Laboratory data

## Mg2SiO4 (Pnma, polycrystal, olivine structure, bulk density 3.182 g/cm3)
Experimental results
longitudinal speed of sound: 8.5 km/s

## Al (approximate)
Experimental results
longitudinal speed of sound: 6.4 km/s

## CaCO3 (calcite)
Experimental results
longitudinal speed of sound: 6.4 km/s

## BC2N (polycrystal, cubic, nanocrystalline)
Experimental results
longitudinal speed of sound: 13 km/s

## SiO2 (amorphous, vitreous silica, 298 K)
Experimental results
longitudinal speed of sound: 6 km/s

## Al (isotropic material)
Experimental results
longitudinal speed of sound: 6.4 km/s

## C (graphite, sample density 2.17 g/cm3)
Experimental results
longitudinal speed of sound: 4.2 km/s

## Se (amorphous)
Experimental results
longitudinal speed of sound: 1.8 km/s

## RbF (Fm-3m, rock salt, Hill average of single-crystal constants, 295 K)
Experimental results
longitudinal speed of sound: 3.4 km/s

## TeO2 (tetragonal, along [101])
Experimental results
longitudinal speed of sound: 3.6 km/s

## Ni (bulk (plate) velocity)
Experimental results
longitudinal speed of sound: 6 km/s

## Mg2Si2O6 (enstatite)
Experimental results
longitudinal speed of sound: 8.1 km/s